Zn2SiO4 (R-3, willemite, in the basal plane) by measurement -> refractive index 1.7
Y3Al5O12 (Ia-3d, at 1064 nm, garnet) by measurement -> refractive index 1.8152
KNO3 (at 589 nm, greatest principal value) by measurement -> refractive index 1.5064
K2La(NO3)5(H2O)2 (at 546.1 nm, least principal value) by measurement -> refractive index 1.5008
LaSc3(BO3)4 (at 1000 nm, along y) by measurement -> refractive index 1.8272
Te (at 5300 nm, in the basal plane, 293 K) by measurement -> refractive index 4.86
ZnO (powder, pigment, single average value) by measurement -> refractive index 2.02
AlSb (near the band gap wavelength) by measurement -> refractive index 3.4